Laboratory data

Zr (Im-3m, β (bcc), high-temperature phase) by measurement -> density 6.4 g/cm³
CoAsS (Pca21, cobaltite, X-ray density) by measurement -> density 6.335 g/cm³
Cu2CdSnS4 (tetragonal) by measurement -> density 4.766 g/cm³
Co2C (Pnnm) by measurement -> density 7.76 g/cm³
CoAs2 by measurement -> density 7.2 g/cm³
CaCO3 (R-3c, calcite, listed as specific gravity) by measurement -> density 2.7 g/cm³
U(BH4)4 (P43212) by measurement -> density 2.69 g/cm³
TeO2 (298 K) by measurement -> density 6.02 g/cm³